Laboratory data

When CdGa2Se4 (I-4, thiogallate type (defect chalcopyrite)) is measured, the unit cell is c = 10.756 Å.
When Ca(Ni0.5W0.5)O3 (perovskite, orthorhombic) is measured, the unit cell is a = 5.55 Å, b = 5.4 Å, c = 7.7 Å.